## AgAs4S6 (amorphous, annealed glass, for Ag-S)
Measured results
bond length: 2.5 Å

## EuMo6S8 (R-3, Chevrel, intracluster, within triangle, for Mo-Mo)
Measured results
bond length: 2.665 Å

## Cd (P63/mmc, hcp, for Cd-Cd, 298 K)
Measured results
bond length: 2.979 Å

## Xe (solid, bulk solid, for Xe-Xe)
Measured results
bond length: 4.37 Å

## KBrO3 (R3m, shorter of two K-O distances, for K-O)
Measured results
bond length: 2.929 Å

## Al2SiO5 (P-1, kyanite, average over first Al site, for Al-O)
Measured results
bond length: 1.902 Å

## MgH2 (P42/mnm, rutile, for Mg-H)
Measured results
bond length: 1.95 Å

## SrIrO3 (Pnma, perovskite, average in IrO6 octahedron, for Ir-O, 298 K)
Measured results
bond length: 2.017 Å

## LiNbO3 (three longer bonds of distorted NbO6 octahedron, for Nb-O)
Measured results
bond length: 2.112 Å

## Na2O (fluorite type, for Na-O)
Measured results
bond length: 2.41 Å

## Rb2SiAs2 (Ibam, K2SiP2 type, for Si-As)
Measured results
bond length: 2.381 Å

## NdAl3(BO3)4 (R32, Al-O(2), for Al-O)
Measured results
bond length: 1.947 Å

## GdFe2 (amorphous, for Gd-Gd)
Measured results
bond length: 3.47 Å

## NaNH2BH3 (Pbca, powder, for Na-N, 298 K)
Measured results
bond length: 2.35 Å

## V4Zn5 (I4/mmm, tI18-V4Zn5 type, for V-V)
Measured results
bond length: 2.503 Å

## Rh2(H2PO4)4(H2O)2 (for Rh-Rh)
Measured results
bond length: 2.485 Å

## AlF3 (rhombohedral, second Al site, for Al-F)
Measured results
bond length: 1.801 Å

## Fe2P2O7 (P1, mean over second six-coordinated metal site, for Fe-O, 298 K)
Measured results
bond length: 2.21 Å

## LiSrN (P42/mmc, for Li-N)
Measured results
bond length: 1.96 Å

## K5As3O10 (average, bridging O, for As-O)
Measured results
bond length: 1.78 Å

## ICl (α, one of two inequivalent molecules, for I-Cl)
Measured results
bond length: 2.37 Å

## BiOCl (P4/nmm, PbFCl type, to four Cl, for Bi-Cl)
Measured results
bond length: 3.07 Å

## K2AlF5 (Pbcn, K2AlF5-2, terminal F(1), shortest Al-F, for Al-F, 293 K)
Measured results
bond length: 1.755 Å

## La (hexagonal, for La-La)
Measured results
bond length: 3.72 Å